Reported measurements

Experiments find that Sn3BrF5 (against alpha-Sn, for Sn, 80 K) has an isomer shift of 1.64 mm/s.

Experiments find that MgTiO3 (relative to Fe metal; dilute Fe probe, for Fe, 298 K) has an isomer shift of 1.07 mm/s.

Experiments find that EuS (151Eu, Eu2+, against Eu2O3, for Eu, 298 K) has an isomer shift of -12.52 mm/s.

Experiments find that K0.9Na0.1Mg1.4Fe0.9Al4.4Si10.3O30 (osumilite, against Fe metal; octahedral Fe2+, for Fe, 298 K) has an isomer shift of 1.2 mm/s.

Experiments find that Sb2O3 (relative to InSb, for Sb, 77 K) has an isomer shift of -3.02 mm/s.

Experiment gives Fe3O4 (powder, magnetite, relative to alpha-Fe, tetrahedral A site, for Fe, 298 K) an isomer shift of 0.23 mm/s.

Experiments find that Y2FeNbO7 (powder, distorted pyrochlore, relative to alpha-Fe; outer doublet, one of three Fe sites, for Fe, 298 K) has an isomer shift of 0.25 mm/s.

Experiments find that Na2NiFeF7 (relative to metallic iron at 300 K, for Fe, 100 K) has an isomer shift of 0.529 mm/s.

Experiment gives Fe2TiO5 (powder, pseudobrookite, orthorhombic, against iron metal, 8f site, prepared at 900 °C for 4 h, for Fe, 298 K) an isomer shift of 0.38 mm/s.

Experiment gives YCo12B6 (relative to alpha-Fe foil, 18g site, 0.5 wt% 57Fe, for Fe, 298 K) an isomer shift of -0.13 mm/s.

Experiment gives NaFeF4 (crystalline, relative to metallic iron at 300 K, for Fe) an isomer shift of 0.46 mm/s.

Experiment gives NH4SnF3 (against alpha-Sn, for Sn, 80 K) an isomer shift of 1.18 mm/s.